Measured properties

Q: What superconducting temperature has been measured for Hg (solid, average isotopic mass 203.4 amu)?
A: 4.146 K.

Q: What superconducting temperature has been measured for K1.5Rb1.5C60 (fcc)?
A: 22.2 K.

Q: What superconducting temperature has been measured for Tl2Ca2Ba2Cu3O10 (2223, pseudo-tetragonal, onset, oxygen content 10+delta)?
A: 120 K.

Q: What superconducting temperature has been measured for CeO0.9F0.1FeAs?
A: 38.4 K.